Q: What density has been measured for KCl (sylvite, mineral, from specific gravity)?
A: 2 g/cm³.

Q: What density has been measured for MgO (ceramic, hot-pressed, under 0.5% impurities)?
A: 3.6 g/cm³.

Q: What density has been measured for MoP?
A: 7.2 g/cm³.

Task: give the experimental result for Sn10In14P22I8 (cubic).
Answer: density 5.5 g/cm³

Q: What density has been measured for SiO2 (amorphous, silica glass, 1273 K)?
A: 2.2 g/cm³.

Q: What density has been measured for H2O (ice, given as approximate specific gravity)?
A: 0.92 g/cm³.

Q: What density has been measured for MnSiN2 (Pna21, β-NaFeO2 type, directly measured, not X-ray)?
A: 4.2 g/cm³.

Task: give the experimental result for Nb2O5 (α).
Answer: density 4.5 g/cm³

Task: give the experimental result for MgAl2O4 (293 K).
Answer: density 3.6 g/cm³

Task: give the experimental result for Ca3Fe2(SiO4)3 (andradite, specific gravity, black natural gem).
Answer: density 3.8 g/cm³

Task: give the experimental result for Cu2GeS3 (high-temperature).
Answer: density 4.5 g/cm³

Q: What density has been measured for Cr2GeC (211 MAX phase)?
A: 6.9 g/cm³.

Task: give the experimental result for Nb25Mo25Ta25W25 (bcc).
Answer: density 14 g/cm³

Task: give the experimental result for CaAl3(PO4)(SO4)(OH)6 (R-3m, woodhouseite).
Answer: density 3 g/cm³

Q: What density has been measured for CaSiO3?
A: 2.9 g/cm³.

Q: What density has been measured for Bi2Te2S (R-3m, tetradymite, natural mineral)?
A: 7.3 g/cm³.